Reported measurements

[lab-measured] Rh4Sc5Si10: superconducting temperature = 8.5 K
[lab-measured] La1.85Sr0.15CuO4 (ceramic, midpoint of transition): superconducting temperature = 32 K
[lab-measured] Pb0.9Mo5.1S6 (Chevrel phase): superconducting temperature = 12 K
[lab-measured] Ir2Ga9 (Pc, Rh2Ga9 type): superconducting temperature = 2.2 K
[lab-measured] HfMoNbTiZr (polycrystal, bulk transition, as-cast arc-melted): superconducting temperature = 4.1 K
[lab-measured] Bi1.8Pb0.2Sr2Ca2Cu3O10 (ceramic, 2223, zero resistance, nominal composition, minor 2212 and 2201 phases): superconducting temperature = 103 K
[lab-measured] Ti0.6563Nb0.3437 (Im-3m, bcc, transition midpoint; beta-annealed and quenched): superconducting temperature = 8.9 K
[lab-measured] Nb3Ge (zero field): superconducting temperature = 23 K
[lab-measured] HoNi2B2C (reentrant, superconductivity suppressed between 4.7 and 6 K): superconducting temperature = 8 K
[lab-measured] YBa2Cu3O7 (orthorhombic, nominal oxygen content near 7, high-Tc phase): superconducting temperature = 91 K
[lab-measured] RbTb2Fe4As4O2 (I4/mmm, 12442): superconducting temperature = 35 K
[lab-measured] YBa2Cu3O7 (orthorhombic, maximum reported Tc): superconducting temperature = 92 K